| formula | band gap [eV], measured |
|---|---|
| CuInS2 (film) | 1.4 |
| Fe2O3 (Ia-3, film, β (cubic), epitaxial on ITO) | 1.9 |
| BaTiO3 | 3.42 |
| Cu2ZnSnSe4 (I-4, kesterite, direct) | 0.95 |
| K2Sn3S7 (x = 1 in K2xSn4-xS8-x) | 2.38 |
| SrTiO3 (0 K) | 3.4 |
| SnO2 | 3.36 |
| Cs0.46Sn2.46Bi11.54Se20 (monoclinic) | 0.4 |
| InSb (direct, 77 K) | 0.23 |
| CuCl (zincblende, direct, T up to about 10 K, 10 K) | 3.4 |
| Gd2SiO5 (P21/c, monoclinic) | 5.95 |
| GaN | 3.34 |
| ZnS (P63mc, 2H, gap at Gamma, 2 K) | 3.91 |
| GaP (extrapolated to 0 K, Varshni fit, 0 K) | 2.34 |
| PbF2 (cubic) | 5.0 |
| GaAs (approximate, rounded value) | 1.5 |
| CaSe (Fm-3m, NaCl structure, indirect, X-Gamma, 2 K) | 3.85 |
| LaZnAsO (approximate) | 1.5 |
| WO3 (film, polycrystalline, thermally oxidized) | 2.8 |
| AlN (P63mc, wurtzite, direct, approximate, optical absorption, 298 K) | 6.0 |
| GaAs (direct, optical absorption) | 1.52 |
| GaN (P63mc, wurtzite, bulk, uncertainty 0.3 eV, low-loss EELS) | 3.4 |
| ZnS | 3.4 |
| CuGa2.5In2.5S4Se4 (film, spray pyrolysis) | 1.4 |